{"formula": "Hf", "source": "experimental", "superconducting temperature [K]": 0.12}
{"formula": "Nb3Ge (Pm-3n, A15, metastable, near-stoichiometric material)", "source": "experimental", "superconducting temperature [K]": 23}
{"formula": "Hg0.8Cr0.2Ba2CuO4.1 (1201, midpoint, after annealing; not superconducting as synthesised)", "source": "experimental", "superconducting temperature [K]": 57}
{"formula": "NbC0.968 (cubic)", "source": "experimental", "superconducting temperature [K]": 11}
{"formula": "Bi1.8Pb0.2Ba1.9Ti0.1Ca2Cu3O10 (ceramic, midpoint of resistive transition, nominal composition)", "source": "experimental", "superconducting temperature [K]": 129}
{"formula": "PbMo6S8 (Chevrel)", "source": "experimental", "superconducting temperature [K]": 13}
{"formula": "Fe0.2Co0.3Ni0.2Rh0.3Zr2 (I4/mcm, CuAl2 type)", "source": "experimental", "superconducting temperature [K]": 4.9}
{"formula": "HgBa2Ca2Cu3O8 (oxygen content 8+x)", "source": "experimental", "superconducting temperature [K]": 135}